Q: What standard entropy has been measured for Fe2TiO4 (titanomagnetite, 298 K)?
A: 168.9 J/(mol K).

Q: What standard entropy has been measured for NbCl3 (298 K)?
A: 147.28 J/(mol K).

Q: What standard entropy has been measured for HgBr2 (298 K)?
A: 172 J/(mol K).

Q: What standard entropy has been measured for Ni (298.15 K)?
A: 29.87 J/(mol K).

Q: What standard entropy has been measured for LiAlSi2O6 (β-spodumene, 298 K)?
A: 154 J/(mol K).

Q: What standard entropy has been measured for CaTiO3 (298 K)?
A: 93.8 J/(mol K).

Task: give the experimental result for Ag2O (298 K).
Answer: standard entropy 121 J/(mol K)

Task: give the experimental result for Gd (298 K).
Answer: standard entropy 67.9 J/(mol K)

Task: give the experimental result for FeCl2 (hexagonal, 298 K).
Answer: standard entropy 119.7 J/(mol K)

Task: give the experimental result for Ni2P (298 K).
Answer: standard entropy 77.4 J/(mol K)

Q: What standard entropy has been measured for Li2Si2O5 (orthorhombic, 298 K)?
A: 126 J/(mol K).

Q: What standard entropy has been measured for K2O (298.15 K)?
A: 98.52 J/(mol K).

Task: give the experimental result for As2O3 (arsenolite, 298 K).
Answer: standard entropy 107.1 J/(mol K)

Task: give the experimental result for C (P63/mmc, graphite, 298 K).
Answer: standard entropy 6 J/(mol K)

Task: give the experimental result for PH4I (298 K).
Answer: standard entropy 122.8 J/(mol K)

Q: What standard entropy has been measured for Tm2O3 (cubic, 298.15 K)?
A: 139.8 J/(mol K).

Task: give the experimental result for NH4NO3 (solid, 298 K).
Answer: standard entropy 151.1 J/(mol K)

Q: What standard entropy has been measured for Al2O3(H2O)3 (gibbsite (also labelled bayerite), 298.15 K)?
A: 136.9 J/(mol K).

Q: What standard entropy has been measured for UO2(OH)2(H2O) (orthorhombic, 298 K)?
A: 192 J/(mol K).

Task: give the experimental result for Au2O3 (298 K).
Answer: standard entropy 126 J/(mol K)

Task: give the experimental result for Mo2C.
Answer: standard entropy 65.86 J/(mol K)

Task: give the experimental result for Sn (I41/amd, white, 298 K).
Answer: standard entropy 51.5 J/(mol K)

Q: What standard entropy has been measured for Ag2SiO3?
A: 177.49 J/(mol K).

Q: What standard entropy has been measured for CaI2 (298 K)?
A: 145 J/(mol K).

Q: What standard entropy has been measured for BaI2 (298 K)?
A: 167 J/(mol K).

Task: give the experimental result for CdSO4(H2O) (monoclinic, 298 K).
Answer: standard entropy 154 J/(mol K)

Task: give the experimental result for AgF(H2O)2.
Answer: standard entropy 174.89 J/(mol K)

Task: give the experimental result for NaNO3 (298 K).
Answer: standard entropy 116.7 J/(mol K)

Task: give the experimental result for Ca3Al2O6 (cubic, 298 K).
Answer: standard entropy 205.4 J/(mol K)

Q: What standard entropy has been measured for K (298 K)?
A: 64.7 J/(mol K).

Q: What standard entropy has been measured for VC0.88 (cubic, 298 K)?
A: 25.1 J/(mol K).

Q: What standard entropy has been measured for ZnSeO4(H2O)6 (298.15 K)?
A: 417.02 J/(mol K).